Measured properties

When Er0.9Th0.1 (P63/mmc, hcp, to c-axis ferromagnet) is measured, the Curie temperature is 52 K.
Researchers measured Na5Co3F14 (chiolite) and found that its Curie temperature is 108 K.
Researchers measured Fe5C2 and found that its Curie temperature is 521 K.
When Eu3Ti2O7 is measured, the Curie temperature is 8.5 K.